Reported measurements

By experiment, one obtains for TiO2 (P42/mnm, rutile, hydrothermal anneal, about 100 MPa water, for O, along c, 973 to 1373 K) an activation energy of diffusion of 172.5 kJ/mol.
By experiment, one obtains for Ge (for He, 1068 to 1145 K) an activation energy of diffusion of 67 kJ/mol.
By experiment, one obtains for Ni (polycrystal, for Co, 1123 to 1643 K) an activation energy of diffusion of 269.6 kJ/mol.
Measurements on SiO2 (β quartz, 18O exchange with O2 at 2.1 MPa, normal and parallel to c, for O, 1143 to 1453 K) yield an activation energy of diffusion of 195 kJ/mol.
Measurements on KBr (for Tl, 623 to 783 K) yield an activation energy of diffusion of 194 kJ/mol.
Measurements on Ni (dilute, for Al) yield an activation energy of diffusion of 249 kJ/mol.
Measurements on Na0.68K0.27Ca0.05Al1.05Si2.95O8 (anorthoclase, SrAl-KSi interdiffusion, in air, for Sr, along perpendicular to (010), 998 to 1348 K) yield an activation energy of diffusion of 372.8 kJ/mol.
Measurements on Fe (Fm-3m, fcc, for Fe) yield an activation energy of diffusion of 268 kJ/mol.
By experiment, one obtains for CoFe (polycrystal, γ, for Co, 1285 to 1437 K) an activation energy of diffusion of 290.6 kJ/mol.
By experiment, one obtains for Cu (for Zn) an activation energy of diffusion of 170 kJ/mol.
Measurements on Fe0.9938Mo0.0062 (for Fe, 973 to 1163 K) yield an activation energy of diffusion of 345.4 kJ/mol.
By experiment, one obtains for Zn (hcp, for Zn, along c, 513 to 691 K) an activation energy of diffusion of 91.7 kJ/mol.
By experiment, one obtains for Al2O3 (diamond paste finished surface, for O) an activation energy of diffusion of 649 kJ/mol.
Measurements on Ta (combined data from several sources, for C, 463 to 2953 K) yield an activation energy of diffusion of 161.6 kJ/mol.
By experiment, one obtains for In (for Ag, 300 to 420 K) an activation energy of diffusion of 48.2 kJ/mol.
By experiment, one obtains for NiO (oxygen pressure 1 atm, for Fe, 1334 to 1514 K) an activation energy of diffusion of 108 kJ/mol.